Reported measurements

Experiment gives KBr (at 100 kHz, 360 K) a static permittivity of 4.97.
Experiment gives Nb2O5 (film, at 1 kHz, reactively sputtered film) a static permittivity of 39.
Experiments find that SiC (4H, 300 K) has a static permittivity of 10.
Experiment gives LiMgPO4 (ceramic, sintered at 950 C for 2 h) a static permittivity of 6.4.
Experiments find that BaTiO3 (ceramic, spark plasma sintered, annealed 1200 C, grain size 2.5 um, 5.95 g/cm3) has a static permittivity of 3406.
Experiments find that AgGaS2 (neither constant stress nor constant strain, in the basal plane) has a static permittivity of 10.
Experiments find that Ta2O5 (film, 10 nm thick film) has a static permittivity of 25.
Experiments find that Ba3Co0.7Zn0.3Nb2O9 (ceramic, at 6.5 GHz) has a static permittivity of 34.5.